Reported measurements

In the laboratory, ThHg3 (hexagonal close-packed) shows a unit cell of a = 3.361 Å, c = 4.905 Å.

In the laboratory, Na10.90Ca2.10Al3Sb8 (orthorhombic, 200 K) shows a unit cell of a = 18.969 Å, b = 8.853 Å, c = 7.93 Å.

According to lab measurements, EuCdGeS4 (orthorhombic) has a unit cell of a = 10.273 Å, b = 10.183 Å, c = 6.435 Å.

In the laboratory, Na0.6Ca0.4Al1.4Si2.6O8 (andesine) shows a unit cell of a = 8.155 Å.

In the laboratory, CaFe3Si2O8(OH) (ilvaite) shows a unit cell of a = 8.84 Å, b = 5.87 Å, c = 13.1 Å.

According to lab measurements, Ca2B5SiO9(OH)5 (howlite) has a unit cell of a = 8.61 Å, b = 9.35 Å, c = 12.81 Å.

According to lab measurements, F (α, mC8, below -227.6 C) has a unit cell of a = 5.5 Å, c = 7.28 Å.

In the laboratory, LaOF (R-3m) shows a unit cell of a = 4.06 Å, c = 20.21 Å.

In the laboratory, Zn0.98V0.02O (powder, wurtzite) shows a unit cell of c = 5.185 Å.

In the laboratory, MnSe0.9Te0.1 (Fm-3m, powder, NaCl type, 300 K) shows a unit cell of a = 5.48 Å.

In the laboratory, WC (orthorhombically distorted WC, strained precipitate in (W,Ti)C matrix, C-centred orthorhombic cell) shows a unit cell of a = 2.908 Å, b = 5.023 Å, c = 2.84 Å.

In the laboratory, MgWO4 (powder, huanzalaite) shows a unit cell of a = 4.687 Å, b = 5.675 Å, c = 4.928 Å.

In the laboratory, Cu4PbBiFeS6 (miharaite) shows a unit cell of c = 3.874 Å.

In the laboratory, MgCaAl(PO4)2(OH)(H2O)4 (overite, orthorhombic) shows a unit cell of a = 14.78 Å.

In the laboratory, In2S3 (powder, defect spinel, powder contains some free sulfur) shows a unit cell of a = 10.75 Å.

According to lab measurements, Ni5.46GeSe2 (tetragonal, 298 K) has a unit cell of a = 3.606 Å, c = 18.276 Å.

In the laboratory, Al2O3 (α (corundum)) shows a unit cell of a = 4.759 Å.

According to lab measurements, FeTe0.8S0.2 (polycrystal, tetragonal, exposed to air 200 days) has a unit cell of a = 3.81 Å, c = 6.231 Å.

In the laboratory, YFe10.2Si1.8 (I4/mmm, powder, ThMn12 type, 298 K) shows a unit cell of a = 8.34 Å, c = 4.748 Å.

In the laboratory, MoO2.4F0.6 (Pm-3m, cubic ReO3 structure) shows a unit cell of a = 3.842 Å.

In the laboratory, Tm2O2Te (powder, B-type, larger orthorhombic Cmcm cell, Z = 8) shows a unit cell of a = 7.636 Å, b = 25.486 Å, c = 4.021 Å.

In the laboratory, Fe5(PO4)4(OH)2(H2O)2 (giniite) shows a unit cell of a = 10.365 Å, b = 26.582 Å, c = 5.162 Å.

According to lab measurements, La2Cu2Mg (P4/mbm, Mo2FeB2 type) has a unit cell of c = 3.97 Å.

According to lab measurements, SrCl2 has a unit cell of a = 6.994 Å.

In the laboratory, Ti0.575Rh0.425 (Pm-3m, CsCl type, annealed 1200 C) shows a unit cell of a = 3.1 Å.

In the laboratory, ScB15.5CN (P-3m1, 3T) shows a unit cell of a = 5.568 Å, c = 10.756 Å.

According to lab measurements, AuZn (Pm-3m, CsCl type) has a unit cell of a = 3.15 Å.

According to lab measurements, PrO1.801 has a unit cell of a = 5.482 Å.

In the laboratory, PdHf2 (I4/mmm, C11b) shows a unit cell of a = 3.251 Å, c = 11.061 Å.

According to lab measurements, PbFe4O7 (P312, plumboferrite) has a unit cell of a = 11.88 Å, c = 47.23 Å.

According to lab measurements, Ba(OH)Br (PbCl2 type (C23)) has a unit cell of a = 7.596 Å, b = 4.388 Å, c = 10.302 Å.

In the laboratory, Cu0.5Co1.5SnS4 (Fd-3m, spinel) shows a unit cell of a = 10.21 Å.